With a gap of 2.67 eV, CsCdTbSe3 is a semiconductor. SrTb2S4 exhibits a gap of approximately 2.88 eV.